Laboratory data

[experimental] Rb2AmF6 (middle principal value): refractive index = 1.499
[experimental] AlN: refractive index = 1.95
[experimental] C (Fd-3m, diamond, visible): refractive index = 2.4
[experimental] Ca5(SiO4)2F2 (at 589 nm, least principal value): refractive index = 1.594
[experimental] SiO2 (amorphous, film, visible range, exact wavelength not stated; layer in tin sulfide-silica multilayer): refractive index = 1.46
[experimental] Fe2Al3Si5AlO18 (at 589 nm, cordierite, middle principal value): refractive index = 1.564
[experimental] Ba2NaNb5O15 (at 1064 nm, principal axis x = b, greatest principal value): refractive index = 2.258
[experimental] ZnS: refractive index = 2.28